Values from experiment

Experiment gives CuBr (direct) a band gap of 3.1 eV. Experiment gives Bi2Se3 (approximate, 300 K) a band gap of 0.3 eV.